compound & method & refractive index \\
\hline
CaSO4 (at 589 nm, anhydrite, single value for anisotropic crystal) & experiment & 1.58 \\
Si (at 193 nm, 298 K) & experiment & 0.88 \\